compound	pressure slope of the gap (lab-measured) [meV/GPa]
Si (indirect, Gamma-X)	-15
Hg0.87Cd0.13Te (signed Gamma6-Gamma8 gap E0)	95
GaSb (direct)	147
Si (amorphous, film, optical (Tauc) gap, hydrostatic, annealed, 298 K)	2.5
Si (indirect)	-14.3
PbTe	-70
Si (indirect gap, optical absorption)	-14.1
InP (film, direct gap, undoped n-type, photoluminescence, 5 K)	79